Experimental results

formula	refractive index (experimental)
La(NO3)3(H2O)6 (P-1, at 589 nm, triclinic, least principal value)	1.458